formula & method & band gap [eV] \\
\hline
InSb (direct, 77 K) & experiment & 0.23 \\
GaAs (F-43m, zincblende, 298 K) & experiment & 1.47 \\
Hg0.67Cd0.33Te (direct, from turning point where absorption edge ends, optical absorption, 300 K) & experiment & 0.35 \\
C (Fd-3m, diamond, type II diamond, optical absorption edge) & experiment & 5.48 \\